TiCu4 (Au4Zr type) | lab-measured | unit cell a = 4.53 Å
HgAl2Se4 (defect chalcopyrite) | lab-measured | unit cell a = 5.696 Å
Pd0.3Rh0.7Te2 (Pa-3, polycrystal, pyrite, prepared at 60 kbar, 1000 C) | lab-measured | unit cell a = 6.492 Å
Pb4FeSb6S14 (jamesonite, monoclinic, short axis is a, 298 K) | lab-measured | unit cell a = 4.034 Å, b = 19.081 Å, c = 15.71 Å
Cs2AuAuCl6 (K7_6 type) | lab-measured | unit cell a = 7.51 Å, c = 10.89 Å
Fe4N (P-43m) | lab-measured | unit cell a = 3.797 Å
Fe0.4V0.6 (P42/mnm, sigma) | lab-measured | unit cell a = 9.015 Å, c = 4.627 Å
CaSO4 (anhydrite, Bbmn setting) | lab-measured | unit cell a = 6.238 Å, b = 6.991 Å, c = 6.996 Å
Co3N (ε-Fe3N type) | lab-measured | unit cell a = 2.663 Å, c = 4.36 Å
Na3ScSi2O7 (Pbnm setting) | lab-measured | unit cell a = 5.354 Å, b = 9.347 Å, c = 13.089 Å
TmFe2O4 (R-3m, (1,1)-type) | lab-measured | unit cell a = 3.472 Å
Cs2NaTmCl6 (Fm-3m, powder, cubic elpasolite, 10 K) | lab-measured | unit cell a = 10.61 Å